formula & method & unit cell \\
\hline
Ni7P3 (cubic) & experiment & a = 8.63 Å \\
Rb3Ba3C60 (bcc) & experiment & a = 11.34 Å \\
Y5Os4Ge10 (P4/mbm, Sc5Co4Si10 type) & experiment & a = 13.01 Å, c = 4.3 Å \\
Pb0.99Cd0.01Te (Fm-3m, powder, rock salt, nominal composition, doped with 0.055 mol% PbI2, 298 K) & experiment & a = 6.47 Å \\
Fe2(SO4)3(H2O)9 (coquimbite) & experiment & a = 10.87 Å, c = 17.06 Å \\
Pr (Im-3m, bcc, 1087 K) & experiment & a = 4.13 Å \\
K2HgNi(NO2)6 & experiment & a = 10.29 Å \\
NbSe2 (3R) & experiment & a = 3.45 Å \\
NaBr (Fm-3m, NaCl structure) & experiment & a = 5.96 Å \\
Mn0.6Zn0.3Fe2.1O4 & experiment & a = 8.49 Å \\
Dy3Ni6Ga2 (Im-3m, Ce3Ni6Si2 type) & experiment & a = 8.86 Å \\
USiO4 (I41/amd, coffinite (zircon type), natural mineral sample) & experiment & a = 6.94 Å, c = 6.29 Å \\
Pb10(AsO4)6Cl2 (apatite) & experiment & c = 7.46 Å \\
ZnSiO3 (orthorhombic pyroxene (enstatite type)) & experiment & a = 18.2 Å, b = 9.09 Å, c = 5.28 Å \\
CuCrSnSe4 (cubic) & experiment & a = 10.67 Å \\
SmCrTiO5 & experiment & a = 7.5 Å, b = 8.62 Å, c = 5.79 Å \\
NaNdSiO4 (orthorhombic, Pna21) & experiment & a = 20 Å, b = 9.28 Å, c = 5.45 Å \\
B (tetragonal) & experiment & a = 10.12 Å, c = 14.14 Å \\
Ni48Mn39In12Si1 (Pm-3m, polycrystal, B2, as-spun ribbon, 298 K) & experiment & a = 2.99 Å \\
NaCaAl6(PO4)4(OH)9(H2O)3 (P41212, millisite) & experiment & a = 7 Å, c = 19.07 Å \\
Nd1.85Th0.15CuO4 (I4/mmm, T', slightly oxygen deficient (O4-y)) & experiment & a = 3.95 Å, c = 12.12 Å \\
Cu26Cr2Ge6S32 (cubic) & experiment & a = 10.55 Å \\
K2Sn2O3 (R-3m, rhombohedral) & experiment & a = 6 Å, c = 14.33 Å \\
BN (hexagonal, graphite type) & experiment & a = 2.5 Å, c = 6.6 Å \\
Cu3(CO3)2(OH)2 (azurite) & experiment & a = 5 Å, b = 5.85 Å, c = 10.35 Å \\
TlNO3 (orthorhombic) & experiment & b = 12.29 Å \\
Hg3Se2Br2 (orthorhombic) & experiment & c = 8.8 Å \\
Mn7Al4(SO4)2(OH)22(H2O)8 (shigaite) & experiment & a = 9.51 Å, c = 32.83 Å \\
BaGeO3 (high, prepared with 2% Fe2O3) & experiment & a = 4.58 Å, b = 5.68 Å, c = 12.76 Å \\
Tb2WO6 & experiment & a = 16.6 Å, c = 5.39 Å \\
NH4Ga(SO4)2(H2O)12 (cubic alum, 298 K) & experiment & a = 12.27 Å \\
Na0.52Ca0.48Al1.48Si2.52O8 (plagioclase, An48, C-1 cell setting) & experiment & a = 8.18 Å, b = 12.88 Å, c = 7.11 Å \\